Laboratory data

compound & method & hole mass [m_e] \\
\hline
CdTe (F-43m, zincblende, along [001], light holes) & experiment & 0.158 \\
HgTe (Γ6 band, 4.4 K) & experiment & 0.028 \\
GaAs (density-of-states) & experiment & 0.5 \\
Ge (band curvature mass, light holes, 298 K) & experiment & 0.043 \\
PbS (density-of-states) & experiment & 0.1 \\
Ge (magnetic field parallel to [100], heavy holes, 4 K) & experiment & 0.284 \\
Sb2Te3 (R-3m, lower valence band, cyclotron mass, B parallel to c, in the basal plane) & experiment & 0.14 \\
CuI (from emission band temperature shift) & experiment & 1.4 \\
GaP (heavy holes) & experiment & 0.57 \\
Si (averaged mass) & experiment & 0.55 \\
Ge (Fd-3m, diamond, average over warped band, heavy holes) & experiment & 0.36 \\
Cu2S (approximate, p-type bulk) & experiment & 1.7 \\
HgTe & experiment & 0.5 \\
Ge (average over x, y, z directions, 300 K) & experiment & 0.37 \\
BiSbTe3 (cyclotron mass, p-type metallic sample) & experiment & 0.14 \\
SiC (P63mc, film, 4H, slightly compensated n-type epitaxial layer, along c) & experiment & 1.75 \\